Experimental results

| composition | defect level above the valence band [eV], lab-measured |
|---|---|
| GaN (P63mc, acceptor, one of several Zn levels, for Zn) | 0.37 |
| Si (interstitial Fe at second-neighbour site, metastable, for Fe-Ga pair) | 0.14 |
| Si (donor, p-type, for Pt) | 0.32 |
| GaAs (acceptor, on As site, for Sn) | 0.17 |
| Si (0/+ transition, emission activation energy, for interstitial iron-substitutional boron pair) | 0.1 |
| Si (for interstitial B-substitutional B pair) | 0.3 |
| Si (double donor, for V3O (trivacancy-oxygen)) | 0.11 |
| Si (hole trap, radiation-induced, activation energy, for divacancy) | 0.21 |
| GaAs (thermal energy, from fitting between 77 and 300 K, for Cr) | 0.7 |
| SiC (P63mc, 6H, acceptor, shallow level, for B) | 0.3 |
| C (Fd-3m, diamond, acceptor, activation energy at B concentration 1e18 cm-3, for B) | 0.35 |
| Si (ion-implanted impurity, for Sn) | 0.37 |
| SiC (F-43m, 3C, acceptor, shallow boron level, for B) | 0.3 |
| SiC (R3m, 15R, acceptor, one of inequivalent lattice sites, for Al) | 0.23 |
| Ge (substitutional acceptor, 0/-, p-type, Arrhenius activation energy, for Ni) | 0.21 |
| Si (for In) | 0.15 |